Measured properties

formula, source, Néel temperature [K]
GdCu2, measured, 41
"Nd (P63/mmc, double hcp, ordering of moments at cubic sites)", measured, 7.8
Ce (cph), measured, 12.5
CrSb (hexagonal), measured, 725
NiO (NaCl structure), measured, 523
Fe2O3, measured, 948
CoPS3, measured, 122
PrCrO3 (perovskite), measured, 239
"NpPt3 (sample 2, resistivity kink)", measured, 30
Cu3(CO3)2(OH)2 (monoclinic), measured, 1.86
Tb (helical to paramagnetic transition), measured, 230
Ba2Cu3O4Cl2 (Cu sublattice of the cuprate-like CuO2 planes), measured, 330